## BaF2 (at 656 nm)
Measured results
refractive index: 1.473

## ZnO (at 589 nm, hexagonal, along c, 298 K)
Measured results
refractive index: 2.029